composition & method & density [g/cm³] \\
\hline
TlNO2 (Pm-3m, CsCl type) & experiment & 5.7 \\
CrO(OH) (Pnma, bracewellite, calculated from X-ray cell) & experiment & 4.286 \\